{"formula": "AgNbO3 (monoclinic perovskite)", "source": "experimental", "monoclinic angle β [°]": 90.57}
{"formula": "Al2(MoO4)3 (monoclinic, 298 K)", "source": "experimental", "monoclinic angle β [°]": 125.35}
{"formula": "FeAsS (arsenopyrite, B-centred monoclinic cell, Z = 8, pseudo-orthorhombic)", "source": "experimental", "monoclinic angle β [°]": 90}
{"formula": "KAlSi3O8 (orthoclase, 298 K)", "source": "experimental", "monoclinic angle β [°]": 116.02}
{"formula": "Rb2U2O5Cl4(H2O)2", "source": "experimental", "monoclinic angle β [°]": 111.74}
{"formula": "Ag2S (acanthite)", "source": "experimental", "monoclinic angle β [°]": 125.5}
{"formula": "Ta2O5 (monoclinic cell)", "source": "experimental", "monoclinic angle β [°]": 120.6}
{"formula": "BPS4 (β, monoclinic)", "source": "experimental", "monoclinic angle β [°]": 75}
{"formula": "(NH4)2Te(S2O3)2 (monoclinic)", "source": "experimental", "monoclinic angle β [°]": 100}
{"formula": "Ca2Os3B5", "source": "experimental", "monoclinic angle β [°]": 139.5}
{"formula": "PbTeO3 (monoclinic)", "source": "experimental", "monoclinic angle β [°]": 106.97}
{"formula": "As2Se3 (monoclinic)", "source": "experimental", "monoclinic angle β [°]": 90.48}
{"formula": "(NH4)6Mn3B6P9O36(OH)3(H2O)4 (monoclinic)", "source": "experimental", "monoclinic angle β [°]": 92.207}
{"formula": "P4S5 (α)", "source": "experimental", "monoclinic angle β [°]": 111.66}
{"formula": "K2Nb(O2)F5(H2O) (monoclinic)", "source": "experimental", "monoclinic angle β [°]": 102.1}
{"formula": "Pb2As2O5 (paulmooreite)", "source": "experimental", "monoclinic angle β [°]": 109}